Reported measurements

Q: What unit cell has been measured for CdLu (Pm-3m, CsCl type, 298 K)?
A: a = 3.64 Å.